Na6Cd7S10 is a semiconductor with a band gap of 2.62 eV. Another example is HgGaInS4, with a band gap of 2.41 eV.